Laboratory data

Measurements on MgWO4 yield a melting point of 1360 °C.